Values from experiment

By experiment, one obtains for GaAs a Debye temperature of 344 K.
Measurements on Y2O3 (Ia-3, approximate) yield a Debye temperature of 460 K.
By experiment, one obtains for Re (effective value at T near half the Debye temperature, calorimetric) a Debye temperature of 300 K.
Measurements on Ba8Ni3Ge43 (calorimetric) yield a Debye temperature of 275.8 K.
By experiment, one obtains for Mn (I-43m, α, calorimetric) a Debye temperature of 385 K.
Measurements on Be (from specific heat between 1/3 and 2/3 of theta, calorimetric) yield a Debye temperature of 900 K.
By experiment, one obtains for Re (from data near half the Debye temperature, calorimetric) a Debye temperature of 300 K.
By experiment, one obtains for RbCaF3 (Pm-3m, cubic perovskite, from Hill-average sound velocities, elastic, 298 K) a Debye temperature of 358.7 K.
Measurements on Sr (Fm-3m, fcc, low-temperature limit, calorimetric) yield a Debye temperature of 147 K.
Measurements on SiC (P63mc, 4H, 300 K) yield a Debye temperature of 1300 K.
By experiment, one obtains for Ti0.85Mo0.15 (β) a Debye temperature of 295 K.
Measurements on InSb (F-43m, zincblende, 300 K) yield a Debye temperature of 203 K.
Measurements on PbTe (cation site, from mean-square displacements, diffraction) yield a Debye temperature of 102.8 K.
Measurements on InSb (F-43m, zincblende) yield a Debye temperature of 208 K.
By experiment, one obtains for LaCu5 (polycrystal, Haucke compound, calorimetric) a Debye temperature of 258.9 K.
By experiment, one obtains for Ti0.6490Nb0.3435Mn0.0075 (Im-3m, bcc, beta-annealed and quenched, calorimetric) a Debye temperature of 223 K.